Measured properties

## Fe2Al5 (Cmcm, η, orthorhombic, congruent)
Experimental results
melting point: 1171 °C

## PbWO4
Experimental results
melting point: 1130 °C

## Na2SO4 (metathenardite)
Experimental results
melting point: 884 °C

## Pm
Experimental results
melting point: 1068 °C

## Fe5Zn21 (γ, incongruent)
Experimental results
melting point: 782 °C

## La2Ti2O7 (congruent)
Experimental results
melting point: 1790 °C

## Fe2Zr (Fd-3m, MgCu2 type)
Experimental results
melting point: 1675 °C

## Th3Si2
Experimental results
melting point: 1900 °C

## In (tetragonal)
Experimental results
melting point: 156.3 °C

## PbCrO4 (P21/c, crocoite)
Experimental results
melting point: 844 °C

## Sr
Experimental results
melting point: 763 °C

## Sm2O3
Experimental results
melting point: 2315 °C

## GaAs (F-43m, zincblende)
Experimental results
melting point: 1240 °C

## Cs2SeO4
Experimental results
melting point: 1003 °C

## Co4Zr
Experimental results
melting point: 1560 °C

## SnSe
Experimental results
melting point: 880 °C

## Tl2Sn2Se3 (incongruent)
Experimental results
melting point: 410 °C

## LuB2 (hexagonal)
Experimental results
melting point: 2250 °C

## YN (cubic)
Experimental results
melting point: 2670 °C

## Cs2O3
Experimental results
melting point: 503 °C

## Mg(NO3)2(H2O)6
Experimental results
melting point: 89.5 °C

## Ni(NO3)2(H2O)6
Experimental results
melting point: 53 °C

## RaCl2 (orthorhombic)
Experimental results
melting point: 1000 °C

## Hg8Ag5 (incongruent)
Experimental results
melting point: 127 °C

## ZnBr2 (ZnCl2 type)
Experimental results
melting point: 394 °C

## FeO (Fm-3m, wüstite, NaCl type, iron-deficient Fe1-xO)
Experimental results
melting point: 1377 °C

## Bi12SiO20
Experimental results
melting point: 895 °C

## Si (approximate)
Experimental results
melting point: 1415 °C

## ZnBr2
Experimental results
melting point: 391 °C

## PbSO4 (anglesite)
Experimental results
melting point: 1087 °C

## SnCl4
Experimental results
melting point: -33.3 °C

## Ni3Sn2 (NiAs type)
Experimental results
melting point: 1264 °C